Reported measurements

YBa2Cu3O7 (ceramic, 18O gas-phase exchanged, 53 h at 950 C, near full oxygenation) by measurement -> superconducting temperature 92 K
Al (ordinary crystalline material) by measurement -> superconducting temperature 1.2 K
Re0.56Nb0.11Zr0.11Hf0.11Ti0.11 (P63/mmc, hcp, onset of resistive drop) by measurement -> superconducting temperature 4.5 K
Tl2Ba2Ca2Cu3O10 (I4/mmm, polycrystal, abrupt transition; varies with synthesis) by measurement -> superconducting temperature 125 K
PbMo6S8 (R-3, Chevrel phase, rhombohedral, maximum reported value) by measurement -> superconducting temperature 15 K
Bi2Sr2CaCu2O8 (Bi2212, approximate, varies with oxygen content) by measurement -> superconducting temperature 90 K
Ba4BiPb2TlO12 by measurement -> superconducting temperature 10 K
DyBa2Cu4O8 by measurement -> superconducting temperature 76 K
LaFeAsO0.7 (zero field) by measurement -> superconducting temperature 28 K
HoBa2Cu3O7 (ceramic, intragrain, after annealing in 250 bar oxygen, oxygen content 7-delta) by measurement -> superconducting temperature 93 K
Nb50Mo30Si20 (amorphous) by measurement -> superconducting temperature 5.5 K
V3Si (highest reported) by measurement -> superconducting temperature 17 K
Tl1.48Ba1.9La0.1CuO5.27 (polycrystal, after O2 annealing) by measurement -> superconducting temperature 26 K
(Nb0.57V0.43)3Au (Pm-3n, Cr3Si type) by measurement -> superconducting temperature 1.6 K
YBa2Cu3O7 (film, zero resistance) by measurement -> superconducting temperature 90 K
Sn (natural isotopic composition) by measurement -> superconducting temperature 3.7 K